Laboratory data

GaCl3 (triclinic) was studied experimentally, and its density equals 2.5 g/cm³.
NbSi2 (P6222, C40) was studied experimentally, and its density equals 5.7 g/cm³.
As measured, CrBr2 (C2/m, monoclinic) is found to have a density of 4.4 g/cm³.
KTbO2 (R-3m, α-NaFeO2 type) was studied experimentally, and its density equals 5.8 g/cm³.
U0.8Pu0.2N (Fm-3m, NaCl type, theoretical density) was studied experimentally, and its density equals 14 g/cm³.
CuSiO3(H2O) (dioptase, specific gravity) was studied experimentally, and its density equals 3.3 g/cm³.
As measured, AgI (298 K) is found to have a density of 5.7 g/cm³.
As measured, S4N4H4 (Pnma) is found to have a density of 1.9 g/cm³.
Na9Sb(Ge2S6)2 (monoclinic, X-ray density) was studied experimentally, and its density equals 2.9 g/cm³.
Ag2S (acanthite, monoclinic) was studied experimentally, and its density equals 7.3 g/cm³.
As measured, Ba(UO2)2(PO4)2(H2O)8 (uranocircite) is found to have a density of 3.5 g/cm³.
As measured, KPb26Ag9Cu24(OH)48Cl62 (boleite) is found to have a density of 5 g/cm³.
Pu (gamma, face-centered orthorhombic, calculated from unit cell, 508 K) was studied experimentally, and its density equals 17 g/cm³.
CrBr2 (C2/m, monoclinic, from X-ray cell) was studied experimentally, and its density equals 4.4 g/cm³.
As measured, Ag2SO4 is found to have a density of 5.5 g/cm³.
Bi2Se3 (R-3m, trigonal) was studied experimentally, and its density equals 7.7 g/cm³.
HgO (red form, 293 K) was studied experimentally, and its density equals 11 g/cm³.
SiC (ceramic, sintered, mixed 4H/6H, powder with 1.69 wt% O) was studied experimentally, and its density equals 3.2 g/cm³.
As measured, Ba2Ti3O8 is found to have a density of 5.9 g/cm³.
P2O5 (Fdd2, R (orthorhombic), 300 K) was studied experimentally, and its density equals 2.7 g/cm³.
RbMnBr3 (P63/mmc, CsNiCl3 type) was studied experimentally, and its density equals 4 g/cm³.
SrF2 (Fm-3m, powder, CaF2 type, 301 K) was studied experimentally, and its density equals 4.3 g/cm³.
NaBe4SbO7 (P63mc, swedenborgite, calculated from X-ray cell) was studied experimentally, and its density equals 4.3 g/cm³.
Pa (body-centred tetragonal (α)) was studied experimentally, and its density equals 15 g/cm³.
LiGd(MoO4)2(H2O)2 (powder, 298 K) was studied experimentally, and its density equals 4 g/cm³.
CaMgSi2O6 (diopside, 298 K) was studied experimentally, and its density equals 3.3 g/cm³.
As measured, Nb (bcc, 293 K) is found to have a density of 8.6 g/cm³.
As measured, Na1.87Mg1.18Si4.94O12 (garnet, 298 K) is found to have a density of 3.6 g/cm³.
Tb2O3 (cubic) was studied experimentally, and its density equals 7.9 g/cm³.
As measured, OsGe2 is found to have a density of 11 g/cm³.
As measured, Mn3(AsO3)2 (armangite) is found to have a density of 4.4 g/cm³.
Al2O3 (polycrystal, α, slurry-spun continuous fiber, >99% alumina) was studied experimentally, and its density equals 4 g/cm³.